Laboratory data

By experiment, one obtains for EuCl3 a heat of fusion of 45 kJ/mol.
Measurements on K2SO4 (β) yield a heat of fusion of 38 kJ/mol.
By experiment, one obtains for Mg (hcp) a heat of fusion of 8.9 kJ/mol.
By experiment, one obtains for P4S7 a heat of fusion of 37 kJ/mol.
By experiment, one obtains for AgCl a heat of fusion of 13 kJ/mol.
By experiment, one obtains for Si a heat of fusion of 51 kJ/mol.
By experiment, one obtains for Na2Te a heat of fusion of 14 kJ/mol.
By experiment, one obtains for CaMgSi2O6 (diopside) a heat of fusion of 128 kJ/mol.
Measurements on Na2SiO3 (orthorhombic) yield a heat of fusion of 52 kJ/mol.
Measurements on PF5 yield a heat of fusion of 12 kJ/mol.
By experiment, one obtains for In a heat of fusion of 3.3 kJ/mol.
By experiment, one obtains for Pb a heat of fusion of 4.7 kJ/mol.
Measurements on HgBr2 yield a heat of fusion of 18 kJ/mol.
Measurements on CdSeO3 (β, closed vessel) yield a heat of fusion of 29 kJ/mol.
By experiment, one obtains for Ag a heat of fusion of 11 kJ/mol.
Measurements on GaP yield a heat of fusion of 118 kJ/mol.
Measurements on TlNO2 yield a heat of fusion of 6.9 kJ/mol.
By experiment, one obtains for Rb a heat of fusion of 2.4 kJ/mol.
Measurements on Pb (Fm-3m, fcc) yield a heat of fusion of 4.8 kJ/mol.
Measurements on NbO2 (tetragonal) yield a heat of fusion of 92 kJ/mol.
By experiment, one obtains for MnSi (cubic) a heat of fusion of 59 kJ/mol.
Measurements on BeO (tetragonal) yield a heat of fusion of 81 kJ/mol.
Measurements on NpF6 yield a heat of fusion of 18 kJ/mol.
Measurements on NO (P21/c) yield a heat of fusion of 2.3 kJ/mol.